Values from experiment

- RbReO4: melting point (measured) 598 °C
- Na0.95K0.05MnF3 (melting point minimum of solid solution series): melting point (measured) 759 °C
- P4O10 (hexagonal, under its own vapour pressure, 0.49 MPa): melting point (measured) 420 °C
- Li2B4O7: melting point (measured) 920 °C
- TlCl: melting point (measured) 428 °C
- Nd2(MoO4)3: melting point (measured) 1180 °C
- LiNaSiO3 (orthorhombic): melting point (measured) 847 °C
- ZrN (Fm-3m, rock-salt (B1)): melting point (measured) 2930 °C
- NaCaYF6: melting point (measured) 1400 °C
- Yb2O3: melting point (measured) 2450 °C
- WCl5 (C2/m): melting point (measured) 253 °C
- Cr0.88Mo0.12 (minimum of solid-solution melting curve): melting point (measured) 1860 °C
- Na2S2O3(H2O)5 (melts in its water of hydration): melting point (measured) 48 °C
- (GeH3)3P: melting point (measured) -84 °C
- CsI (Na-doped scintillator): melting point (measured) 621 °C
- MnZn6: melting point (measured) 620 °C
- Ti2Ni (incongruent, to liquid and TiNi): melting point (measured) 984 °C
- K2SO4 (β): melting point (measured) 1070 °C
- Ca(NO3)2(H2O)4: melting point (measured) 47 °C
- KMnF3: melting point (measured) 1010 °C
- Al6Si2O13 (mullite): melting point (measured) 1910 °C
- KAlSi3O8 (orthoclase): melting point (measured) 1200 °C
- La2C3 (incongruent): melting point (measured) 1420 °C
- Tl3PbCl5: melting point (measured) 397 °C